composition	melting point (measured) [°C]
GdAlO3	2000
TiN	2900
NbB2 (hexagonal)	2900
NaBO2	967
NH3 (solid)	-77
SiO2 (approximate value)	1720
Ga2Pr	1470
FeSe2 (incongruent)	585
SiH2Cl2	-122
Dy(NO3)3(H2O)4	90
NaF (villiaumite)	988
Mn3P (incongruent (peritectic))	1105